Laboratory data

UB12 (cubic) by measurement -> melting point 2505 K
S (molecular S8) by measurement -> melting point 392 K
Ru by measurement -> melting point 2570 K
BeO (hexagonal) by measurement -> melting point 2800 K
GaP (cubic) by measurement -> melting point 1740 K
Rb9O2 (P21/m) by measurement -> melting point 313 K
Pt (fcc) by measurement -> melting point 2044 K
Cr2N by measurement -> melting point 2013 K
NF3 (solid) by measurement -> melting point 64 K
Cu3SbSe4 by measurement -> melting point 700 K
TaCl5 (monoclinic) by measurement -> melting point 489.7 K
Mn2TiO4 (cubic) by measurement -> melting point 1725 K
Ce2O3 by measurement -> melting point 2448 K
LaB6 by measurement -> melting point 2877 K
DyI3 by measurement -> melting point 1251 K
NaNO3 (I) by measurement -> melting point 579 K